The energy gap is 1.71 eV for KEuGeS₄, 3.6 eV for Li₄CdGe₂S₇, 1.98 eV for Ga₂GeSnSe₆ and 3.4 eV for KLaGeS₄.